[experimental] Co (P63/mmc, film, hcp, 50 nm film): saturation magnetisation = 1.66 T
[experimental] Fe2O3 (P4132, γ (maghemite)): saturation magnetisation = 0.503 T
[experimental] Co (293 K): saturation magnetisation = 1.81 T
[experimental] MnAl (P4/mmm, L1_0): saturation magnetisation = 0.754 T